Laboratory data

BiFeO3 (film, perovskite, approximate, epitaxial strained film) by measurement -> spontaneous polarisation 95 μC/cm²
Ba0.4Sr0.6Nb2O6 (tungsten bronze) by measurement -> spontaneous polarisation 32 μC/cm²